Experimental results

- Na2S (293 K): density (measured) 1.856 g/cm³
- As (amorphous): density (measured) 4.71 g/cm³
- B2S3 (amorphous, vitreous): density (measured) 1.55 g/cm³
- H2O (Pn-3m, ice VII/VIII, 98 K): density (measured) 1.5 g/cm³
- BaNd2Al2B12O25 (P-62m, hexagonal, directly measured density): density (measured) 3.778 g/cm³
- NaSb (monoclinic): density (measured) 4.03 g/cm³
- Si3N4 (ceramic, cutting-tool ceramic): density (measured) 3.2 g/cm³
- La1.5Dy1.5Si1.66Se7 (hexagonal, calculated from X-ray cell): density (measured) 5.992 g/cm³
- K3Fe(CN)6 (290 K): density (measured) 1.8109 g/cm³
- VO: density (measured) 5.758 g/cm³
- Al3(OH)3(PO4)2(H2O)5 (wavellite): density (measured) 2.325 g/cm³
- Cu (0 K): density (measured) 9.02 g/cm³
- ZrN (theoretical full density): density (measured) 7.35 g/cm³
- Al2O3 (corundum, specific gravity, colourless sapphire): density (measured) 4 g/cm³
- MnSe (288 K): density (measured) 5.55 g/cm³
- NH4CNS (monoclinic): density (measured) 1.31 g/cm³
- KCl (500 K): density (measured) 1.935 g/cm³
- NiS (powder, γ, printed as relative density, 303 K): density (measured) 5.34 g/cm³
- Pr (P63/mmc, hcp (A3), 293 K): density (measured) 6.777 g/cm³
- LaCl3 (hexagonal): density (measured) 3.89 g/cm³
- YbB6 (Pm-3m, cubic, CsCl type): density (measured) 5.56 g/cm³
- InSb: density (measured) 5.75 g/cm³
- Co (P63/mmc, hcp, 298 K): density (measured) 8.804 g/cm³
- Tl2Sn2S3 (monoclinic): density (measured) 6.54 g/cm³
- CdCO3 (R-3c, otavite): density (measured) 5.024 g/cm³
- Pb3O4 (minium, tetragonal): density (measured) 8.9 g/cm³
- Cu5FeS6 (P63/mmc, idaite, calculated from cell): density (measured) 4.21 g/cm³
- Al(OH)3 (monoclinic, 298 K): density (measured) 2.42 g/cm³
- VBe12 (specific gravity): density (measured) 2.35 g/cm³
- TiO2 (P42/mnm, rutile): density (measured) 4.28 g/cm³
- Al2SiO5 (andalusite, natural gem, 298 K): density (measured) 3.18 g/cm³
- UGaCo (300 K): density (measured) 11.96 g/cm³